What is the band gap of AgTlTe₂? It is approximately 0.6 eV.

The band gap in Tl₂GeSe₃ amounts to around 1.7 eV.

E_g(Tl₂Mn₂O₇) = 1.6 eV.

TlFeSe₂ is characterized by a band gap of about 0.68 eV.